Laboratory data

AlPO4 (at 1000 nm, rhombohedral, in the basal plane) was studied experimentally, and its refractive index equals 1.5161.

CsBr was studied experimentally, and its refractive index equals 1.66.